Values from experiment

TiN (film, 0.25 N load, 13 um film, reactive evaporation at 250 C, 0.20 Pa N2) by measurement -> Vickers hardness 1900 kgf/mm²
CuPtBiS3 (P212121, lisiguangite, 25 g load; natural, about 14% Pd on Pt site) by measurement -> Vickers hardness 48 kgf/mm²
Cr23C6 (complex cubic) by measurement -> Vickers hardness 1650 kgf/mm²
SiO2 (50 g load, parallel to optic axis) by measurement -> Vickers hardness 1260 kgf/mm²
Pt (over 99.99% Pt, no cold reduction) by measurement -> Vickers hardness 40 kgf/mm²
Pd (99.9% purity, 773 K) by measurement -> Vickers hardness 39 kgf/mm²
Pt0.826Rh0.174 (annealed, 298 K) by measurement -> Vickers hardness 90 kgf/mm²
Cr by measurement -> Vickers hardness 130 kgf/mm²
CuFeS2 (I-42d, chalcopyrite, 100 g load, polished with diamond on lead lap) by measurement -> Vickers hardness 206 kgf/mm²
Na(ClO3)0.56(BrO3)0.44 (75 g load) by measurement -> Vickers hardness 174 kgf/mm²
SiO2 (quartz, bulk mean at higher loads, medium polish 2 um) by measurement -> Vickers hardness 1030 kgf/mm²
Sn (bct, annealed) by measurement -> Vickers hardness 5 kgf/mm²
FeCoNiMn0.25Al0.25 (polycrystal, fcc, annealed after cold rolling) by measurement -> Vickers hardness 176 kgf/mm²
Pd80Si20 (amorphous) by measurement -> Vickers hardness 430 kgf/mm²
HfC (cubic) by measurement -> Vickers hardness 2700 kgf/mm²
Ir (annealed, approximate guide value) by measurement -> Vickers hardness 220 kgf/mm²
PtCo (permanent-magnet alloy, 77 wt% Pt) by measurement -> Vickers hardness 200 kgf/mm²
TiN (film, HV0.05, 1.3-1.8 um PVD coating on cemented carbide) by measurement -> Vickers hardness 2240 kgf/mm²
Mo70Si20B10 (amorphous, melt-quenched ribbon, 100 g load) by measurement -> Vickers hardness 1000 kgf/mm²
C (Fd-3m, diamond, rounded value) by measurement -> Vickers hardness 10000 kgf/mm²
Al (polycrystal, coarse-grained pure aluminium, approximate value) by measurement -> Vickers hardness 20 kgf/mm²
NbN by measurement -> Vickers hardness 1370 kgf/mm²
Mo0.988Pt0.012 (186 K) by measurement -> Vickers hardness 412 kgf/mm²
TiB2 by measurement -> Vickers hardness 3370 kgf/mm²